Laboratory data

composition & method & thermal conductivity [W/(m K)] \\
\hline
Ru (along c, 273 K) & experiment & 134 \\